Values from experiment

Task: give the experimental result for HCl (Fm-3m, β, deuterated, DCl, for D-Cl, 118.5 K).
Answer: bond length 1.17 Å

Task: give the experimental result for Pd(CN)2(NH3)2 (P21/c, cis, monoclinic, mean, for Pd-C).
Answer: bond length 1.958 Å

Q: What bond length has been measured for NaHg (within Hg pairs, for Hg-Hg)?
A: 3.05 Å.

Q: What bond length has been measured for FeS2 (P1, pyrite, for S-S)?
A: 2.16 Å.

Task: give the experimental result for S (Fddd, for S-S).
Answer: bond length 2.1 Å

Q: What bond length has been measured for KMgF3 (perovskite, for Mg-F)?
A: 1.99 Å.

Q: What bond length has been measured for PtAs2 (Pa-3, pyrite type, for Pt-As)?
A: 2.46 Å.

Q: What bond length has been measured for NaB3O5 (α, 6-coordinate Na sites, for Na-O)?
A: 2.44 Å.